Measurements on Co9S8 (Fm-3m, D8_9 type) yield a unit cell of a = 9.93 Å. By experiment, one obtains for TlClO4 (orthorhombic) a unit cell of a = 7.51 Å, b = 9.304 Å, c = 5.845 Å. By experiment, one obtains for SrFeO3 (perovskite, cubic or pseudocubic perovskite cell) a unit cell of a = 3.869 Å. Measurements on NiSe (P63/mmc, NiAs type, composition may deviate from nominal) yield a unit cell of a = 3.66 Å, c = 5.33 Å. By experiment, one obtains for Tm (P63/mmc, powder, hcp, 293 K) a unit cell of c = 5.573 Å. Measurements on K2Ca(SO4)2(H2O) (syngenite) yield a unit cell of a = 9.78 Å, b = 7.15 Å, c = 6.25 Å. By experiment, one obtains for Pb3Zn3TeO6(VO4)2 (cheremnykhite) a unit cell of a = 8.58 Å, b = 14.86 Å, c = 5.18 Å. Measurements on BN (P63/mmc, hexagonal, 300 K) yield a unit cell of c = 6.66 Å. Measurements on Ca2BAsO4(OH)4 (cahnite) yield a unit cell of a = 7.095 Å. Measurements on Ni2PSn (T5, Ni2PSn type) yield a unit cell of c = 5.084 Å. By experiment, one obtains for ZnMn2O4 (tetragonally distorted spinel, face-centred pseudo-cubic cell, 298 K) a unit cell of c = 9.254 Å. By experiment, one obtains for PrP3O9(H2O)3 (P-6) a unit cell of a = 6.743 Å, c = 6.048 Å.